{"formula": "NaF (Fm-3m, rock salt, from expansion, bulk modulus and heat capacity, 295 K)", "source": "measured", "Grüneisen parameter": 1.514}
{"formula": "KI", "source": "measured", "Grüneisen parameter": 1.58}
{"formula": "Ge (thermal Grüneisen parameter)", "source": "measured", "Grüneisen parameter": 0.8}
{"formula": "Cu (high-temperature harmonic limit, corrected to fixed volume)", "source": "measured", "Grüneisen parameter": 2}
{"formula": "LiCl (Fm-3m, rock salt, 295 K)", "source": "measured", "Grüneisen parameter": 1.821}
{"formula": "Ag (Fm-3m, fcc)", "source": "measured", "Grüneisen parameter": 2.36}
{"formula": "Rh (close-packed)", "source": "measured", "Grüneisen parameter": 2.3}
{"formula": "CsBr (Pm-3m, CsCl structure, 300 K)", "source": "measured", "Grüneisen parameter": 1.956}
{"formula": "MgAl2O4 (spinel)", "source": "measured", "Grüneisen parameter": 1.4}
{"formula": "Cu (273 K)", "source": "measured", "Grüneisen parameter": 2.1}
{"formula": "MgCO3 (R-3c, magnesite, macroscopic thermodynamic value)", "source": "measured", "Grüneisen parameter": 1.4}
{"formula": "Mo", "source": "measured", "Grüneisen parameter": 1.58}
{"formula": "Tm (close-packed)", "source": "measured", "Grüneisen parameter": 1.1}
{"formula": "BiCuSeO (P4/nmm, ZrSiCuAs type)", "source": "measured", "Grüneisen parameter": 1.5}
{"formula": "MgO (100 K)", "source": "measured", "Grüneisen parameter": 1.59}
{"formula": "Ca", "source": "measured", "Grüneisen parameter": 1.16}
{"formula": "ZnSe (high-temperature value)", "source": "measured", "Grüneisen parameter": 0.75}
{"formula": "K (derived from expansion, compressibility and heat capacity)", "source": "measured", "Grüneisen parameter": 1.34}
{"formula": "RbBr (Fm-3m, NaCl structure, high-temperature limit)", "source": "measured", "Grüneisen parameter": 1.46}
{"formula": "MgO (673 K)", "source": "measured", "Grüneisen parameter": 1.386}
{"formula": "Mo (bcc)", "source": "measured", "Grüneisen parameter": 1.57}
{"formula": "Fe", "source": "measured", "Grüneisen parameter": 1.5}
{"formula": "Dy2O3 (Ia-3, polycrystal, Mn2O3 type, 298 K)", "source": "measured", "Grüneisen parameter": 1.214}
{"formula": "Mn2SiO4 (300 K)", "source": "measured", "Grüneisen parameter": 1.06}